Values from experiment

[experimental] I (atomisation enthalpy at 298 K, from the element's standard state, 298 K): cohesive energy = 1.114 eV per atom